Values from experiment

| formula | linear thermal expansion coefficient [10⁻⁶/K], experimental |
|---|---|
| SiC (ceramic, dense sintered, 1% open porosity, 293 to 1273 K) | 4.5 |
| Ag (Fm-3m, fcc (A1), 273 to 373 K) | 19.3 |
| SiC (α, along c, 100 K) | 0.3 |
| Al2O3 (ceramic, 99% purity substrate) | 7.2 |
| (Fe0.98Ni0.02)3C (polycrystal, cementite, mean from 293 K to Curie temperature, along b, 293 K) | 4 |
| MgCr2O4 (picrochromite, 373 to 1273 K) | 7.9 |
| Sm2O3 (293 to 1273 K) | 10 |
| GaN (along c, 300 K) | 3.17 |
| SiC (CVD, 273 to 1273 K) | 4.8 |
| Al6Si2O13 (mullite, mean over a temperature range) | 5.1 |
| Pb (commercial purity (chemical lead), 291 to 373 K) | 29.3 |
| ZnO (tetrapod whiskers) | 4 |
| Sr (200 K) | 23 |
| Ta (508 um diameter fiber) | 6.5 |
| Yb (Fm-3m, fcc, 298 K) | 26.3 |
| Ta (1000 K) | 7.3 |
| SiC (ceramic, sintered, typical of literature values, 293 to 1273 K) | 4.5 |
| Y2(WO4)3 (orthorhombic, along c, 293 to 1073 K) | -7.6 |
| Ti2AlN (along c) | 7 |
| Al2O3 (R-3c, α (corundum), 293 to 2023 K) | 8.6 |
| PbMoO4 (I41/a, powder, scheelite, along c, 623 K) | 26.89 |
| Pu (87 to 373 K) | 46.8 |
| Al2O3 (R-3c, polycrystal, corundum, white fused alumina, 99.7% pure) | 8.6 |
| Nb (873 K) | 7.87 |
| SiO2 (amorphous, vitreous, mean up to the upper temperature) | 0.55 |
| FeMnO3 (ceramic, cubic, average) | 9.0139 |
| U (α, along b, 273 to 935 K) | -8.73 |
| Cu3Sn (298 K) | 19 |
| Li (293 K) | 46.6 |
| LiF (283 K) | 32.9 |
| Cu (298 K) | 16.59 |
| Co (mean from room temperature to an upper limit within 540-980 C) | 12 |